YbRh₂Si₂
Forbidden gap: 0 eV

Ce₇Rh₃
Forbidden gap: 0 eV

ThRh₃
Forbidden gap: 0 eV

RhBi₂
Forbidden gap: 0 eV